{"formula": "ThO2 (listed density 9110 kg/m3, 300 K)", "source": "measured", "thermal conductivity [W/(m K)]": 13}
{"formula": "TiO2 (polycrystal, sample density 4.157 g/cm3, 600 K)", "source": "measured", "thermal conductivity [W/(m K)]": 5.02}